Experimental results

As measured, Si (amorphous, film, hydrogenated a-Si, glow-discharge grown at 350 C, optical reflection and transmission) is found to have an optical gap of 1.59 eV.
CuInSe2 (film, p-type, as deposited from 5% excess Se source) was studied experimentally, and its optical gap equals 1.08 eV.
As measured, BaF2 is found to have an optical gap of 9.1 eV.
As measured, CdSe0.35Te0.65 (F-43m, zincblende, fundamental absorption edge, 298 K) is found to have an optical gap of 1.34 eV.
GaN (film, optical absorption derivative) was studied experimentally, and its optical gap equals 3.37 eV.
ZnO (film, sputtered transparent conducting film) was studied experimentally, and its optical gap equals 3.3 eV.
As measured, Si (photon energy where absorption coefficient is 100 cm-1, 298 K) is found to have an optical gap of 1.23 eV.
As measured, As2S3 (monoclinic, direct-transition fit to absorption edge, 10 K) is found to have an optical gap of 2.9 eV.
Bi2Te3 (film, 2.7e+19 carriers per cm³, n-type, not corrected for Burstein-Moss shift, FTIR transmission, 298 K) was studied experimentally, and its optical gap equals 0.18 eV.
As measured, NiO (onset of absorption across the gap, optical absorption from reflectivity) is found to have an optical gap of 3.1 eV.
Cu2O (powder, cubic, Tauc plot) was studied experimentally, and its optical gap equals 1.92 eV.
FeNb2O6 (columbite, Fe2+ to Nb5+ charge-transfer transition) was studied experimentally, and its optical gap equals 2.08 eV.
NiO (bulk value) was studied experimentally, and its optical gap equals 4.0 eV.
As measured, NdVO4 (I41/amd, zircon, UV-vis absorption, 298 K) is found to have an optical gap of 3.72 eV.
TiO2 (film, anatase, sprayed at 500 C) was studied experimentally, and its optical gap equals 3.25 eV.
As measured, NaCl (mostly optical values, may exceed electronic gap) is found to have an optical gap of 7.3 eV.
As measured, Ge2Sb2Te5 (fcc, indirect, r = 2, approximate, Tauc plot) is found to have an optical gap of 0.5 eV.
CdO (film, undoped, SILAR-grown) was studied experimentally, and its optical gap equals 2.5 eV.
As measured, CdTe (approximate value) is found to have an optical gap of 1.5 eV.
Te (amorphous, photon energy where absorption coefficient is 100 cm-1, 298 K) was studied experimentally, and its optical gap equals 0.62 eV.
As measured, GeSe2 (amorphous) is found to have an optical gap of 2.25 eV.
As measured, PbSe (Fm-3m, rock-salt, direct, 300 K) is found to have an optical gap of 0.29 eV.
In2Te3 (α, optical, 0 K) was studied experimentally, and its optical gap equals 1.12 eV.
Zn0.965Cu0.025Ni0.01O (film, hexagonal, spin-coated, annealed at 450 C, Tauc plot) was studied experimentally, and its optical gap equals 3.08 eV.
As measured, WSe2 (bulk, indirect, 298 K) is found to have an optical gap of 1.2 eV.
Hg0.806Cd0.194Te (degenerate n-type, Burstein-Moss shifted, effective donors 2.2e16 cm-3, infrared transmission, 77 K) was studied experimentally, and its optical gap equals 0.11 eV.
CuSbS2 (film, direct, p-type, earlier films reacted at 400 C) was studied experimentally, and its optical gap equals 1.52 eV.
As measured, La2Hf2O7 (Fd-3m, film, pyrochlore, indirect, annealed at 950 C, transmittance Tauc plot) is found to have an optical gap of 5.55 eV.
As measured, As2Se3 (optical absorption and reflectivity) is found to have an optical gap of 2.0 eV.
CuCrO2 (film, delafossite, direct) was studied experimentally, and its optical gap equals 3.1 eV.
ZnO (P63mc, film, wurtzite, direct, nanorod film on glass, UV-Vis transmittance Tauc plot) was studied experimentally, and its optical gap equals 3.2 eV.
As measured, Ag2Ga2SiSe6 (200 K) is found to have an optical gap of 2.05 eV.